{"formula": "BaPr0.5Nb0.5O3 (ceramic, microwave frequency)", "source": "experimental", "static permittivity": 44.5}
{"formula": "LiGaO2 (unclamped, along c, 298 K)", "source": "experimental", "static permittivity": 9.5}
{"formula": "SiO2 (quartz, constant stress, 33 component as printed)", "source": "experimental", "static permittivity": 5}
{"formula": "Ba10Mg0.25Ta7.9O30 (ceramic, microwave frequency)", "source": "experimental", "static permittivity": 28.2}
{"formula": "Bi0.5Na0.5TiO3 (ceramic, rhombohedral, at 100 kHz, 95% dense, 298 K)", "source": "experimental", "static permittivity": 461}
{"formula": "MgNb2O6 (5-500 kHz, along c, 298 K)", "source": "experimental", "static permittivity": 32.4}
{"formula": "Sb2Se3 (approximate, at 10-16.5 GHz, 298 K)", "source": "experimental", "static permittivity": 110}
{"formula": "Pb0.75Sn0.25Te (p-type, about 1e17 to 1e18 carriers per cm3, 80 K)", "source": "experimental", "static permittivity": 1750}
{"formula": "Ge (300 K)", "source": "experimental", "static permittivity": 15.8}
{"formula": "ZnO (along 39° Y)", "source": "experimental", "static permittivity": 8.6}
{"formula": "KH2PO4 (tetragonal, along c, 298 K)", "source": "experimental", "static permittivity": 21}
{"formula": "SiO2 (amorphous, film, electron-beam-assisted CVD, 450 °C substrate)", "source": "experimental", "static permittivity": 3.47}
{"formula": "Al2O3 (approximate value)", "source": "experimental", "static permittivity": 10}
{"formula": "BaTiO3 (tetragonal, constant stress, [111]-poled multidomain, 13.3 um domains, along [111], 298 K)", "source": "experimental", "static permittivity": 2087}
{"formula": "Mg2SiO4 (orthorhombic, along a)", "source": "experimental", "static permittivity": 6.9}
{"formula": "CoNb2O6 (eps33, at 5-500 kHz, along c, 298 K)", "source": "experimental", "static permittivity": 33}
{"formula": "SnO2 (at 10 kHz-10 GHz, along c, 298 K)", "source": "experimental", "static permittivity": 9}
{"formula": "Ca0.8Nd0.1333TiO3 (ceramic, microwave frequency)", "source": "experimental", "static permittivity": 119}
{"formula": "CuO (at 10 MHz as printed)", "source": "experimental", "static permittivity": 11.2}
{"formula": "BaTi4O9 (ceramic, microwave, polymer precursor route, sintered 1250 C)", "source": "experimental", "static permittivity": 35.6}
{"formula": "Pb0.85Ca0.07Sr0.08Ti0.92Fe0.08O3 (ceramic, poled at 6 kV/mm, along poling axis, constant stress)", "source": "experimental", "static permittivity": 185}
{"formula": "GaS (P63/mmc, hexagonal, along c)", "source": "experimental", "static permittivity": 5.9}
{"formula": "KI", "source": "experimental", "static permittivity": 5.1}
{"formula": "SiO2 (amorphous, at 2.45 GHz, 298 K)", "source": "experimental", "static permittivity": 3.8}